Experimental results

When Ba(Zr0.2Ti0.2Sn0.2Hf0.2Nb0.2)O3 (perovskite) is measured, the breakdown field is 290 kV/cm.

Researchers measured Si (resistivity 1e3 ohm cm) and found that its breakdown field is 300 kV/cm.

When Si (Fd-3m, diamond, undoped, 300 K) is measured, the breakdown field is 300 kV/cm.

Researchers measured Ba0.97Ca0.03Zr0.18Ti0.82O3 (ceramic) and found that its breakdown field is 73 kV/cm.

When GaAs (high resistivity) is measured, the breakdown field is 350 kV/cm.